- Ge (Fd-3m, diamond, 300 K): elastic constant C12 (measured) 48 GPa
- AgCl (cubic, 298 K): elastic constant C12 (measured) 36 GPa
- Ag: elastic constant C12 (measured) 90 GPa
- LiF (Fm-3m, NaCl type, 298 K): elastic constant C12 (measured) 48 GPa
- LiIO3 (α, constant electric field): elastic constant C12 (measured) 32 GPa
- KB5O8(H2O)4 (orthorhombic, 293 K): elastic constant C12 (measured) 23 GPa
- CuI: elastic constant C12 (measured) 31 GPa
- LiF (cubic, 298 K): elastic constant C12 (measured) 48 GPa